Values from experiment

When Pt0.467Ni0.533 (disordered) is measured, the Curie temperature is 136 K.
Researchers measured LaMnSi2 (Cmcm, TbFeSi2 type) and found that its Curie temperature is 386 K.
When Ca2CrMoO6 (perovskite) is measured, the Curie temperature is 148 K.
Researchers measured Ni50Mn35.5In14.5 (Fm-3m, polycrystal, L2_1 austenite, ribbon annealed 10 min at 1098 K) and found that its Curie temperature is 302 K.
Researchers measured CuFe2O4 (Fd-3m, inverse spinel, ferrimagnetic ordering temperature) and found that its Curie temperature is 728 K.
When NiCr0.7Fe1.3O4 (ceramic, nanocrystalline) is measured, the Curie temperature is 690.71 K.
When NpFe2 (Fd-3m, C15 Laves (MgCu2 type)) is measured, the Curie temperature is 500 K.
Researchers measured La0.6Pr0.1Sr0.3MnO3 and found that its Curie temperature is 329 K.